In the laboratory, ZnCO3 (R-3c, smithsonite) shows a unit cell of a = 4.651 Å, c = 14.977 Å.
In the laboratory, SrBi2Ta2O9 (bismuth layered perovskite, orthorhombic cell, 298 K) shows a unit cell of c = 25.02 Å.
According to lab measurements, KGaSnS4 (cubic) has a unit cell of a = 13.05 Å.
According to lab measurements, Th2Te3 (P63/m, hexagonal, Th7S12 type) has a unit cell of a = 12.49 Å, c = 4.354 Å.